Laboratory data

## Nb (at 632.8 nm)
Measured results
refractive index: 2.83

## K2SO4 (visible light)
Measured results
refractive index: 1.502

## Tl2Mn(SO4)2(H2O)6 (at 486.1 nm, least principal value)
Measured results
refractive index: 1.5959

## ZnS (P63mc, at 1400 nm, wurtzite, in the basal plane)
Measured results
refractive index: 2.285

## ZrO2 (film, indicative value, depends on deposition)
Measured results
refractive index: 2

## K2Pb(SO4)2 (R-3m, at 589 nm, palmierite, in the basal plane)
Measured results
refractive index: 1.712

## Sc2OSiO4 (at 589 nm, least principal value)
Measured results
refractive index: 1.835

## Zr0.7Y0.5Pr0.1O2.3 (Fm-3m, at 582 nm, cubic fluorite, as grown, before vacuum annealing)
Measured results
refractive index: 2.01

## KClO3 (at 589 nm, middle principal value)
Measured results
refractive index: 1.5174

## Pb5(AsO3)3Cl (at 486 nm, finnemanite, along c)
Measured results
refractive index: 2.3449

## NaAl(OH)2CO3 (dawsonite)
Measured results
refractive index: 1.53

## BaMg(CO3)2 (R32, at 589 nm, norsethite, natural, along c)
Measured results
refractive index: 1.515

## Al2O3 (R-3c, at 589 nm, corundum, natural ruby, Pakistan, along c)
Measured results
refractive index: 1.762

## C (Fd-3m, at 632.8 nm, diamond)
Measured results
refractive index: 2.42

## RbClO4 (at 656 nm, orthorhombic, middle principal value)
Measured results
refractive index: 1.4684

## PbI2 (at 589 nm, along c)
Measured results
refractive index: 2.13

## C (Fd-3m, at 500 nm, diamond)
Measured results
refractive index: 2.4299

## Al2O3 (average index)
Measured results
refractive index: 1.76

## KMgCl3(H2O)6 (Pnna, at 589 nm, carnallite, middle principal value)
Measured results
refractive index: 1.474

## MgSO4(H2O)7 (at 486.1 nm, epsomite, greatest principal value)
Measured results
refractive index: 1.4657

## K3Na(SO4)2 (at 589 nm, glaserite, along c)
Measured results
refractive index: 1.498

## Pb2As2O7
Measured results
refractive index: 2.03

## LaF3 (film, at 2000 nm, heated substrate, slightly inhomogeneous)
Measured results
refractive index: 1.57

## Al2O3 (at 589 nm, hexagonal, in the basal plane)
Measured results
refractive index: 1.768